Reported measurements

B (sublimation heat at 300 K, 300 K) | measured | cohesive energy 5.6 eV per atom
I (enthalpy of formation of gaseous atoms at 298 K, 298 K) | measured | cohesive energy 1.107 eV per atom
Cd (heat of sublimation at 298 K, 298 K) | measured | cohesive energy 1.16 eV per atom
Zr (hexagonal) | measured | cohesive energy 6.32 eV per atom
V (tabulated as surface binding energy, taken equal to cohesive energy) | measured | cohesive energy 5.31 eV per atom
Ta (heat of sublimation to atoms) | measured | cohesive energy 8.1 eV per atom
Ta (sublimation energy) | measured | cohesive energy 8.02 eV per atom
Ag (sublimation energy) | measured | cohesive energy 2.84 eV per atom
Na (sublimation energy) | measured | cohesive energy 1.12 eV per atom
Re (0 K) | measured | cohesive energy 8.3 eV per atom
C (tabulated as surface binding energy, taken equal to cohesive energy) | measured | cohesive energy 7.37 eV per atom
Cs (0 K) | measured | cohesive energy 0.804 eV per atom